Laboratory data

Task: give the experimental result for SrSiO3 (298 K).
Answer: standard entropy 22.586 cal/(mol K)

Q: What standard entropy has been measured for PbO (yellow, 298 K)?
A: 16.4 cal/(mol K).

Task: give the experimental result for TiS2 (includes 1.38 cal/mol/K extrapolated below 54 K, 298.16 K).
Answer: standard entropy 18.73 cal/(mol K)

Q: What standard entropy has been measured for CoF2 (P42/mnm, rutile, 298 K)?
A: 19.59 cal/(mol K).

Q: What standard entropy has been measured for Li2C2?
A: 14 cal/(mol K).

Task: give the experimental result for Ag (298 K).
Answer: standard entropy 10.25 cal/(mol K)

Task: give the experimental result for TlBr (298 K).
Answer: standard entropy 29.5 cal/(mol K)

Task: give the experimental result for CdSb (orthorhombic, 298 K).
Answer: standard entropy 22.85 cal/(mol K)

Task: give the experimental result for Mg(OH)2 (brucite, 298 K).
Answer: standard entropy 15.09 cal/(mol K)

Task: give the experimental result for Eu2O3 (monoclinic, 298 K).
Answer: standard entropy 35 cal/(mol K)

Q: What standard entropy has been measured for MoO2 (298 K)?
A: 11.1 cal/(mol K).

Task: give the experimental result for CaAl2Si2O8 (anorthite, 298 K).
Answer: standard entropy 48.45 cal/(mol K)